Reported measurements

V2O5 (film, chemical diffusion coefficient, 200 nm film, mean of parabolic and logarithmic fits, for O) by measurement -> activation energy of diffusion 0.22 eV
Mg2SiO4 (olivine, for Si, 1573 to 1973 K) by measurement -> activation energy of diffusion 3.9 eV
Si (extrinsic, oxidation-enhanced, oxidizing anneal, for P, along [111], 1273 to 1473 K) by measurement -> activation energy of diffusion 2.5 eV
Fe (γ (fcc), impurity diffusion, for C) by measurement -> activation energy of diffusion 1.6 eV
Ti0.9Cr0.1 (beta, for Cr, 1198 to 1473 K) by measurement -> activation energy of diffusion 1.7 eV
Si0.76Ge0.24 (film, relaxed MBE layer, for B, 1073 to 1198 K) by measurement -> activation energy of diffusion 3.2 eV
Ni3Sn2 (P63/mmc, B8_2, for Sn, along c) by measurement -> activation energy of diffusion 2.9 eV
Zn (dilute, for Hg, in the basal plane, 533 to 685 K) by measurement -> activation energy of diffusion 0.87 eV
Ar (solid, for Ar, 79 K) by measurement -> activation energy of diffusion 0.17 eV
Ni61Sn39 (P63/mmc, B8_2, for Ni, in the basal plane) by measurement -> activation energy of diffusion 2.1 eV
PbS (stoichiometric, for Pb, 773 to 1073 K) by measurement -> activation energy of diffusion 1.5 eV
Fe (Fm-3m, γ, for Mn) by measurement -> activation energy of diffusion 2.9 eV
Ge (Sb-doped Ge, for Be, 993 to 1193 K) by measurement -> activation energy of diffusion 2.5 eV
Fe (γ, for H) by measurement -> activation energy of diffusion 0.43 eV
Au (fcc, volume self-diffusion, for Au) by measurement -> activation energy of diffusion 1.8 eV
CdTe (Cd saturation, for In, 873 to 1173 K) by measurement -> activation energy of diffusion 1.5 eV
Ag (for Cu, 699 to 897 K) by measurement -> activation energy of diffusion 1.7 eV
SiO2 (amorphous, fused silica, for O2) by measurement -> activation energy of diffusion 1.2 eV
Lu (P63/mmc, polycrystal, hcp, for H) by measurement -> activation energy of diffusion 0.57 eV
ZrO2 (ceramic, monoclinic, bulk diffusion in nanocrystalline pellet, 95-97% dense, for O) by measurement -> activation energy of diffusion 2.3 eV
Si (neutral-vacancy component of diffusivity, for Sb) by measurement -> activation energy of diffusion 3.6 eV
Ta (Im-3m, bcc, dilute limit, for T) by measurement -> activation energy of diffusion 0.16 eV
NaCl (extrinsic range, for Na, 623 to 773 K) by measurement -> activation energy of diffusion 0.77 eV
K (for K) by measurement -> activation energy of diffusion 0.42 eV